Values from experiment

Task: give the experimental result for Mn3GaN (Pm-3m, antiperovskite, cubic, first-order transition).
Answer: Néel temperature 290 K

Task: give the experimental result for YBa2Cu3O6.1 (polycrystal, tetragonal, approximate, Cu(2) spins).
Answer: Néel temperature 400 K

Task: give the experimental result for GdB6 (lambda anomaly).
Answer: Néel temperature 16 K

Q: What Néel temperature has been measured for Fe2Si2O6 (Pbca, orthoferrosilite, synthetic, approximate)?
A: 38 K.